Values from experiment

La(OH)2Cl (1s monoclinic) | experimental | unit cell a = 6.32 Å
MnBi (room-temperature phase, 298 K) | experimental | unit cell a = 4.287 Å, c = 6.118 Å
(CaO)3(Al2O3)3.5(SiO2)3(P2O5)2(H2O)18 (P6/mmm, perhamite) | experimental | unit cell a = 7.02 Å, c = 20.21 Å
RaSO4 | experimental | unit cell a = 9.162 Å, b = 5.546 Å, c = 7.301 Å
Ca10(PO4)6(OH)2 (hydroxyapatite) | experimental | unit cell c = 6.879 Å
(NH4)2NaBi(NO2)6 (J2_1 or related) | experimental | unit cell a = 10.99 Å
CdCr2O4 (Fd-3m, H1_1 (spinel type)) | experimental | unit cell a = 8.6 Å
ZrC | experimental | unit cell a = 4.694 Å
Zr(MoO4)2 (P-31c, high-temperature) | experimental | unit cell a = 10.139 Å, c = 11.708 Å
NaNdSiO4 | experimental | unit cell a = 10.91 Å, c = 8.87 Å
Ce2SiO4Se (orthorhombic, 153 K) | experimental | unit cell a = 6.225 Å, b = 7.235 Å, c = 11.074 Å
KNbO3 (powder, orthorhombic perovskite, 298 K) | experimental | unit cell a = 5.693 Å, b = 5.72 Å, c = 3.973 Å
Cu2Te (hexagonal, 6 atoms per cell, subcell; may belong to an intermediate-temperature form) | experimental | unit cell a = 4.245 Å, c = 7.289 Å
NH4Pr(SO4)2(H2O)4 | experimental | unit cell a = 6.644 Å, b = 18.963 Å, c = 8.798 Å
CsPbI3 (orthorhombic Pnma, at 0.1 GPa) | experimental | unit cell a = 10.458 Å, b = 4.815 Å, c = 17.776 Å
Ca2Mn7Si10O28(OH)2(H2O)5 (inesite) | experimental | unit cell a = 8.927 Å, b = 9.245 Å, c = 11.954 Å